Experimental results

formula & method & Grüneisen parameter \\
\hline
Ti (P63/mmc, hcp, 293 K) & experiment & 1.2 \\
KCl (polycrystal, lattice part, low-temperature limit) & experiment & 0.32 \\
Cd & experiment & 2.19 \\
Au (at normal volume (V/V0 = 1)) & experiment & 3.05 \\
NaBr & experiment & 1.55 \\
CsF & experiment & 1.49 \\
Sm & experiment & 0.6 \\
SiO2 (amorphous, 293 K) & experiment & 0.03 \\